Experiments find that Ca2Fe3O2(AsO4)3(H2O)2 (at 589 nm, kolfanite, greatest principal value) has a refractive index of 1.933.
Experiments find that TiO2 (I41/amd, film, at 532 nm, anatase, 298 K) has a refractive index of 2.43.